Researchers measured Cu0.8Ni0.2 (295 K) and found that its resistivity is 26 μΩ cm.
When Ba (bcc, 293 K) is measured, the resistivity is 33.2 μΩ cm.
When Cu (pure, 293 K) is measured, the resistivity is 1.7 μΩ cm.
Researchers measured Re and found that its resistivity is 19.6 μΩ cm.